Values from experiment

composition, source, melting point [°C]
Mg(PO3)2, measured, 1165
NiBr2 (in a sealed tube), measured, 965
AlCl3 (above the 1 atm sublimation temperature), measured, 192.4
Ag2CO3 (melt decomposes), measured, 218